Values from experiment

Pb (2 at% Mg, for Mg, 543 K) by measurement -> diffusion coefficient 1.3e-09 cm²/s